Values from experiment

composition & method & elastic constant C44 [GPa] \\
\hline
CoSO4(H2O)7 (monoclinic, monoclinic, unique axis along z) & experiment & 6 \\